[experimental] Si0.15Ge0.85 (indirect, bulk unstrained alloy, approximate value, 90 K): band gap = 0.9 eV
[experimental] Ag2SnSe3 (photoelectric measurements, 77 K): band gap = 0.8 eV
[experimental] CdS (298 K): band gap = 2.5 eV
[experimental] Ga0.27In0.73P0.40As0.60 (F-43m, zincblende, direct, 300 K): band gap = 1.0 eV
[experimental] Cu2ZnSnSe4 (film, Cu-poor Zn-rich selenised film, ZnSe present, quantum efficiency): band gap = 1.0 eV
[experimental] Li3CuO3 (n-type, 298 K): band gap = 0.9 eV
[experimental] BaCu2S2 (α): band gap = 2.3 eV
[experimental] PbS (approximate): band gap = 0.4 eV
[experimental] Ag2ZnGeS4 (I-42m, tetragonal): band gap = 2.5 eV
[experimental] GaAs0.85Sb0.15 (film, optical transmission, 300 K): band gap = 1.2 eV
[experimental] Y2O3 (Eu-doped phosphor): band gap = 5.6 eV
[experimental] GaP (zincblende, indirect, 298 K): band gap = 2.3 eV
[experimental] ZnSe (cubic): band gap = 2.7 eV
[experimental] FeAsSe (P21/c, ceramic, arsenopyrite type, thermal gap, from resistivity at 600-900 K, resistivity vs temperature): band gap = 0.6 eV
[experimental] GaP (low temperature): band gap = 2.3 eV
[experimental] Cu2BaGeSe4 (trigonal): band gap = 1.9 eV